Measurements on Mo2C (β) yield a unit cell of a = 4.733 Å, b = 6.034 Å, c = 5.206 Å.
Measurements on BaAl2Si2O8 (celsian) yield a unit cell of a = 8.63 Å, b = 13.05 Å, c = 14.41 Å.
By experiment, one obtains for Ni0.970P0.008Sn0.022 (Fm-3m, fcc, Cu type, composition from microprobe) a unit cell of a = 3.541 Å.
By experiment, one obtains for (ZrO2)92(Y2O3)7.75(Tb4O7)0.25 (Fm-3m, powder, cubic (c-ZrO2), as-grown, before annealing) a unit cell of a = 5.137 Å.